Measured properties

In the laboratory, Pb (fcc) shows a melting point of 600.43 K.

In the laboratory, KCoF3 (perovskite) shows a melting point of 1305 K.

According to lab measurements, NiAs has a melting point of 1237 K.

According to lab measurements, TaB (Cmcm, CrB type) has a melting point of 3363 K.

According to lab measurements, YS (cubic, column does not distinguish melting from decomposition) has a melting point of 2311 K.

In the laboratory, V2O3 (hexagonal) shows a melting point of 2261 K.

According to lab measurements, S (orthorhombic (rhombic)) has a melting point of 385.8 K.

According to lab measurements, Al (commercial purity (1100)) has a melting point of 933 K.

According to lab measurements, Pd (fcc) has a melting point of 1828 K.

In the laboratory, ZrBe13 shows a melting point of 2022 K.

In the laboratory, NbNi3 shows a melting point of 1675 K.

According to lab measurements, Hf (Im-3m, bcc β) has a melting point of 2504 K.

In the laboratory, SiO2 (β-tridymite) shows a melting point of 1976 K.

According to lab measurements, Xe (solid, melting or triple point) has a melting point of 161.4 K.

In the laboratory, NbB2 shows a melting point of 3170 K.

In the laboratory, Br2 (orthorhombic) shows a melting point of 265.95 K.

According to lab measurements, Pu2C3 (body-centered cubic) has a melting point of 2322 K.

According to lab measurements, Ar (face-centered cubic) has a melting point of 83.78 K.

In the laboratory, In (freezing point, ITS-90 fixed point) shows a melting point of 429.75 K.

In the laboratory, CuK2(PO3)4 shows a melting point of 933 K.

According to lab measurements, Mo2S3 (congruent) has a melting point of 2080 K.

According to lab measurements, Cd has a melting point of 590 K.

In the laboratory, COCl2 (II) shows a melting point of 142.09 K.

According to lab measurements, SeF6 has a melting point of 238.6 K.